| formula | defect level below the conduction band [meV], experimental |
|---|---|
| Si (donor, ground state ionisation energy, for Sb) | 43 |
| Si (substitutional double donor, singly ionised state D+ (+/++), for Te) | 411 |
| ZnSe (donor, interstitial Li, for Li) | 21 |
| Al0.25Ga0.75As (electron-irradiated, trap ascribed to As vacancy, for As vacancy) | 420 |
| Ge (substitutional double donor, neutral state D0 (0/+), for Se) | 268 |
| SiC (P63mc, 4H, donor, for N) | 50 |
| Si (donor, approximate, for Bi) | 70 |
| Ge (donor, triplet state; singlet lies 0.57 meV deeper, for Sb) | 9.6 |